Measured properties

As measured, MoO3(H2O)0.5 (monoclinic) is found to have a unit cell of a = 9.658 Å, b = 3.71 Å, c = 7.087 Å.

DyOOH (monoclinic) was studied experimentally, and its unit cell equals a = 5.98 Å, b = 3.64 Å, c = 4.29 Å.

Co2Si (orthorhombic cell) was studied experimentally, and its unit cell equals a = 7.095 Å, b = 4.908 Å, c = 3.73 Å.

Ti0.9V0.1C0.5H0.67 (fcc) was studied experimentally, and its unit cell equals a = 4.296 Å.

CaFe4O7 (hexagonal) was studied experimentally, and its unit cell equals a = 5.99 Å, c = 31.12 Å.

SiO2 (α-tridymite) was studied experimentally, and its unit cell equals a = 9.9 Å, b = 17.134 Å, c = 16.333 Å.

As measured, PtPb4 (D1d) is found to have a unit cell of a = 6.65 Å, c = 5.97 Å.

Pa (α, body-centered tetragonal) was studied experimentally, and its unit cell equals a = 3.929 Å, c = 3.241 Å.

Pd3Sb5 (film, hexagonal, approximate composition) was studied experimentally, and its unit cell equals a = 7.59 Å, c = 13.86 Å.

As measured, Li6PS5I (F-43m, powder, argyrodite) is found to have a unit cell of a = 10.145 Å.

As measured, KSnOPO4 is found to have a unit cell of a = 13.17 Å.

NdB4 (P4/mbm, UB4 type) was studied experimentally, and its unit cell equals a = 7.225 Å, c = 4.103 Å.

Au7Ga2 (β', orthorhombic) was studied experimentally, and its unit cell equals a = 7.643 Å, b = 9.009 Å, c = 8.765 Å.

As measured, Sr6Ga5N (trigonal) is found to have a unit cell of a = 7.58 Å, c = 40.413 Å.

Gd2Fe14B was studied experimentally, and its unit cell equals a = 8.78 Å, c = 12.09 Å.

Na4Ca2Al8Si12O40(H2O)14 (gonnardite) was studied experimentally, and its unit cell equals a = 13.35 Å, b = 13.35 Å, c = 6.65 Å.